Measured properties

As measured, Sn17Zn7As22I8 (clathrate-I) is found to have a unit cell of a = 11.157 Å.
As measured, (UF4)2(H2O)5 (orthorhombic, Pnam setting) is found to have a unit cell of a = 12.75 Å, b = 11.12 Å, c = 7.05 Å.
CsNO3 (Pa-3, powder, cubic, 440 K) was studied experimentally, and its unit cell equals a = 8.98 Å.
As measured, ZrF4 (monoclinic, body-centred I2/c setting) is found to have a unit cell of a = 9.57 Å, b = 9.89 Å, c = 7.66 Å.
BeS (cF8) was studied experimentally, and its unit cell equals a = 4.86 Å.
As measured, Pb4Sb6S13 (robinsonite, triclinic cell) is found to have a unit cell of a = 16.56 Å, b = 17.69 Å, c = 3.98 Å.
TbNi2B2C (I4/mmm, 90 K) was studied experimentally, and its unit cell equals a = 3.545 Å, c = 10.45 Å.
N2H6GeF6(H2O) was studied experimentally, and its unit cell equals a = 8.869 Å, b = 9.292 Å, c = 7.4 Å.
NH4CuSnF7(H2O)4 (P4/n) was studied experimentally, and its unit cell equals a = 7.743 Å, c = 8.422 Å.
As measured, Co2C (C18) is found to have a unit cell of a = 2.91 Å, b = 4.469 Å.
As measured, Mg3Si2O5(OH)4 (antigorite, natural serpentinite sample, orthorhombic six-layer cell) is found to have a unit cell of b = 9.204 Å.
KNiAsO4 (4.2 K) was studied experimentally, and its unit cell equals a = 4.98 Å, c = 28.5 Å.
As measured, Rb2GeF6 is found to have a unit cell of a = 5.94 Å, c = 9.63 Å.
As measured, SiO2 (α-cristobalite (cubic), high-temperature cubic form) is found to have a unit cell of a = 7.16 Å.
LiGaTiO4 (spinel) was studied experimentally, and its unit cell equals a = 8.29 Å.
NaMnF3 (monoclinic perovskite) was studied experimentally, and its unit cell equals a = 3.997 Å, b = 3.992 Å, c = 3.997 Å.
As measured, Ca5(PO4)2SiO4 (silicocarnotite, Pmcn setting) is found to have a unit cell of b = 10.095 Å.
As measured, ThCl4 (α (tetragonal)) is found to have a unit cell of a = 6.408 Å, c = 12.924 Å.
CrN (Fm-3m, B1) was studied experimentally, and its unit cell equals a = 4.149 Å.
As measured, AlAsO4 (C8 (quartz type)) is found to have a unit cell of a = 5.04 Å.
As measured, NaCu2(SO4)2(OH)(H2O) (natrochalcite) is found to have a unit cell of a = 8.812 Å, b = 6.188 Å, c = 7.51 Å.
Ni(OH)2 (P-3m1, powder, CdI2 type) was studied experimentally, and its unit cell equals c = 4.604 Å.
TbFeO3 (powder, orthorhombic perovskite, Pbnm setting) was studied experimentally, and its unit cell equals a = 5.322 Å, b = 5.593 Å, c = 7.638 Å.
Al4B2O9 (mullite type) was studied experimentally, and its unit cell equals a = 7.617 Å, b = 7.617 Å, c = 2.827 Å.